Reported measurements

composition	heat of adsorption (experimental) [kJ/mol]
TiO2 ((110) face, dissociative adsorption, surface with defects, for H2O)	176
Fe (chemisorption, integral heat, approximate, for N2)	150
NaCl (second-law, tracer amounts, for HfCl4)	99
Pt ((100) face, reconstructed hex surface, initial differential heat, for CO)	193
Pd (initial heat, dissociative adsorption as atomic oxygen, for O2)	230
Rh (molecular adsorption, for CO, 298 K)	188.3
Pd (isosteric, zero-coverage limit, field-emitter tip, approximate, for CO)	154
ZnO ((1010) face, for CO)	50.1
Co (reduced Co, for H2)	105
W (physisorption on tungsten filament, for Ar)	8
SiO2 (powder, isosteric, zero-coverage limit, catalyst powder surface, for CCl4, 353.7 to 380.1 K)	30.17
Au (initial value at low coverage, approximate, several surfaces, for CO)	60
TiO2 (P42/mnm, (110) face, rutile, molecular physisorption, for O2)	18
Co (polycrystal, zero coverage limit, for CO, 298 K)	197
Pt ((100) face, initial heat, hex reconstructed surface, for C2H4, 300 K)	213
W (initial heat of chemisorption, for H2)	188.4
Pd ((100) face, initial heat, low coverage, for CO)	150
NaCl (second-law, tracer amounts, for PaCl5)	126
Pt ((111) face, bridge site binding energy, for CO)	110
Pt ((111) face, initial heat, low coverage, for H2)	75
Ir ((210) face, desorption energy, coverage much below 1, for Xe, 78 to 125 K)	30.1
SiO2 (quartz column surface in dry He+O2 stream, trace coverage, for UO3)	126
Fe ((100) face, α, initial, low coverage, dissociative, for H2)	100
W (for NH3)	293